compound	piezoelectric coefficient e33 (experimental) [C/m²]
BaTiO3 (ceramic, poled ceramic)	18.6